Laboratory data

| formula | refractive index, experimental |
|---|---|
| Hg6Si2O7 (at 589 nm, least principal value) | 2.1 |
| LiYF4 (at 1000 nm, tetragonal, average over directions) | 1.4 |
| Ca2Y(AsO4)(WO4)2 (I41/a, at 589 nm, paraniite-(Y), along c) | 1.92 |
| Mg3La2(NO3)12(H2O)24 (at 486 nm, in the basal plane) | 1.5319 |
| LiCs(NO3)2 (at 589 nm, greatest principal value) | 1.692 |
| SrAl3(PO4)2(OH)5(H2O) (R-3m, at 589 nm, goyazite, natural, Colorado, along c) | 1.63 |
| SiC (P63mc, at 600 nm, 4H) | 2.64 |
| KClO4 (at 589 nm) | 1.471 |
| Ca(H2PO4)2(H2O) (at 589 nm, triclinic, greatest principal value) | 1.5292 |
| Sb2S3 (at 5000 nm) | 2.8 |
| ZnFe4(PO4)3(OH)5 (at 589 nm, least principal value) | 1.756 |
| CdS (at photon energy near the band gap, 298 K) | 2.6 |
| RbH2AsO4 (at 347 nm, along c, 293 K) | 1.55 |
| CoSiF6(H2O)6 (at 589 nm, in the basal plane) | 1.382 |
| Ag3AsS3 (at 671 nm, proustite, relative to air, in the basal plane) | 2.9789 |
| ZnS (cubic -43m) | 2.37 |
| Cs2Mn(SO4)2(H2O)6 (P21/c, at 670.8 nm, Tutton salt, least principal value, 298 K) | 1.4918 |
| SiO2 (amorphous, visible light, printed wavelength doubtful) | 1.458 |
| Rb (film, at 404.7 nm) | 0.275 |
| Al2SiO5 (P-1, at 589 nm, kyanite, mean over optical directions) | 1.723 |
| CaF2 (average, nominally visible light, 298 K) | 1.43 |
| Cr2O3 (R-3c, at 671 nm, corundum type, in the basal plane) | 2.5 |
| PbO (P4/nmm, at 589 nm, litharge, greatest principal value) | 2.665 |
| Ca2Mn3(PO4)3O2(H2O)3 (C2/c, at 589 nm, robertsite, greatest principal value) | 1.82 |
| GaAs (at 488 nm, 298 K) | 4.4 |
| KAlSiO4 (at 589 nm, least principal value) | 1.535 |
| Na2Sr2Al2PO4F9 (P21/c, at 589 nm, bøggildite, least principal value) | 1.462 |
| Nb (at 918 nm) | 1.76 |
| ZnS (P63mc, at 1000 nm, wurtzite, along c) | 2.301 |
| SiO2 (amorphous, fused quartz, visible range) | 1.46 |
| Bi2O3 (at 589 nm, monoclinic, only one index listed) | 2.45 |
| GaAs (F-43m, at 1020 nm, zincblende) | 3.5 |